Reported measurements

RbNiF3 (6H, to perovskite, 973 K) was studied experimentally, and its transition pressure equals 20 kbar.
Fe (α, bcc, to non-magnetic hexagonal phase) was studied experimentally, and its transition pressure equals 130 kbar.
As measured, AgBr (Fm-3m, NaCl type, to HgS (cinnabar) structure) is found to have a transition pressure of 82 kbar.
As measured, Sb2O3 (senarmontite, to valentinite, 298 K) is found to have a transition pressure of 10 kbar.
As measured, CdSe (to rock-salt (B1), approximate) is found to have a transition pressure of 30 kbar.
As measured, NaCl (Fm-3m, NaCl structure, to CsCl structure) is found to have a transition pressure of 295 kbar.
PbS (Fm-3m, NaCl type, to orthorhombic GeS type, approximate) was studied experimentally, and its transition pressure equals 25 kbar.
As measured, RbBr (Fm-3m, NaCl type, to CsCl type, 293 K) is found to have a transition pressure of 5 kbar.
As measured, Ba (higher-pressure Ba transition, increasing pressure, 298 K) is found to have a transition pressure of 126 kbar.
KCl (Fm-3m, NaCl type, to CsCl type, 293 K) was studied experimentally, and its transition pressure equals 20 kbar.
KB5O8(H2O)4 (second transition, from the high-pressure phase formed at 3.5 kbar) was studied experimentally, and its transition pressure equals 19.9 kbar.
As measured, NiS2 (pyrite, semiconductor to metal, approximate value, 298 K) is found to have a transition pressure of 30 kbar.